Reported measurements

formula, source, bond length [Å]
"AlB2 (P6/mmm, AlB2 type, for B-B)", experimental, 1.73